Measured properties

In the laboratory, TiO2 (ceramic, 1100 K) shows a linear thermal expansion coefficient of 9.8 10⁻⁶/K.
In the laboratory, AlN (ceramic, 273 to 1273 K) shows a linear thermal expansion coefficient of 6 10⁻⁶/K.
According to lab measurements, KBr has a linear thermal expansion coefficient of 40.3 10⁻⁶/K.
According to lab measurements, ZrScW2PO12 (Pbcn, ceramic, orthorhombic, 138 to 673 K) has a linear thermal expansion coefficient of -2.98 10⁻⁶/K.
According to lab measurements, Sr5(PO4)3F (along a) has a linear thermal expansion coefficient of 9.5 10⁻⁶/K.
According to lab measurements, FeOOH (goethite, along c, 298 K) has a linear thermal expansion coefficient of 4.6 10⁻⁶/K.
In the laboratory, UO2 (Fm-3m, fluorite, on heating, 300 to 673 K) shows a linear thermal expansion coefficient of 9.07 10⁻⁶/K.
According to lab measurements, S (orthorhombic, along b, 298 K) has a linear thermal expansion coefficient of 86.04 10⁻⁶/K.